Laboratory data

[measured] SiO2 (amorphous, at 1.22364e+06 nm, fused silica, at 245 GHz): refractive index = 1.9516